Laboratory data

Pu (α, 298 K) | experimental | linear thermal expansion coefficient 47 10⁻⁶/K
ZnS (multispectral grade, 300 K) | experimental | linear thermal expansion coefficient 7 10⁻⁶/K
Pb0.357In0.643 (50 wt% In alloy, 300 K) | experimental | linear thermal expansion coefficient 27 10⁻⁶/K
La2O3 (298 to 1273 K) | experimental | linear thermal expansion coefficient 12 10⁻⁶/K
Pt (573 K) | experimental | linear thermal expansion coefficient 9.8 10⁻⁶/K
Be (metal wire) | experimental | linear thermal expansion coefficient 11.6 10⁻⁶/K
Cu (film, electrodeposited coating) | experimental | linear thermal expansion coefficient 16.5 10⁻⁶/K
Mo (99.9% pure, wrought, 294 K) | experimental | linear thermal expansion coefficient 4.86 10⁻⁶/K
In0.998Pb0.002 (in the basal plane, 200 K) | experimental | linear thermal expansion coefficient 41 10⁻⁶/K
Al (293 K) | experimental | linear thermal expansion coefficient 22.9 10⁻⁶/K
LiNbO3 (R3c, congruent composition, along a, 293 K) | experimental | linear thermal expansion coefficient 15 10⁻⁶/K
Cu (700 K) | experimental | linear thermal expansion coefficient 19.6 10⁻⁶/K
K (mean linear, 273 to 373 K) | experimental | linear thermal expansion coefficient 84 10⁻⁶/K
Mg (291 to 373 K) | experimental | linear thermal expansion coefficient 26.08 10⁻⁶/K
CdS (P63mc, wurtzite, along a) | experimental | linear thermal expansion coefficient 4.3 10⁻⁶/K
Ga (mean value, solid below melting point) | experimental | linear thermal expansion coefficient 18 10⁻⁶/K
Al2O3 (ceramic, 99.5% alumina) | experimental | linear thermal expansion coefficient 6.3 10⁻⁶/K
Al18B4O33 (orthorhombic, whisker) | experimental | linear thermal expansion coefficient 1.9 10⁻⁶/K
Cd | experimental | linear thermal expansion coefficient 27 10⁻⁶/K
Sb (along c, 293 to 373 K) | experimental | linear thermal expansion coefficient 17.17 10⁻⁶/K
Pu (α, along b, 294 to 377 K) | experimental | linear thermal expansion coefficient 73 10⁻⁶/K
ZrSiO4 (mean over range, 298 to 1273 K) | experimental | linear thermal expansion coefficient 4.2 10⁻⁶/K
Eu8Ga16Ge30 (clathrate type I, 160 to 295 K) | experimental | linear thermal expansion coefficient 8.25 10⁻⁶/K
Hf (273 to 1273 K) | experimental | linear thermal expansion coefficient 5.9 10⁻⁶/K
BaTi4(PO4)6 (NZP type, along a, 301 to 1273 K) | experimental | linear thermal expansion coefficient 3.73 10⁻⁶/K
Al2TiO5 (along a, 298 to 873 K) | experimental | linear thermal expansion coefficient 11.8 10⁻⁶/K
Al(OH)3 (gibbsite, maximum principal value, from measured tensor, along principal axis I in (010)) | experimental | linear thermal expansion coefficient 38.1 10⁻⁶/K
Fe2B (along [100], 293 to 1073 K) | experimental | linear thermal expansion coefficient 11.8 10⁻⁶/K
CaF2 (Fm-3m, fluorite, 94.4 K) | experimental | linear thermal expansion coefficient 7.17 10⁻⁶/K
Ti (nominal average value) | experimental | linear thermal expansion coefficient 8.6 10⁻⁶/K
ZrSiO4 (I41/amd, zircon, 1273 K) | experimental | linear thermal expansion coefficient 4.1 10⁻⁶/K
ZnS | experimental | linear thermal expansion coefficient 7.6 10⁻⁶/K